Values from experiment

Ti (β, for V) by measurement -> diffusion prefactor D0 0.00031 cm²/s
Si (low doping concentration, for Ga) by measurement -> diffusion prefactor D0 3.6 cm²/s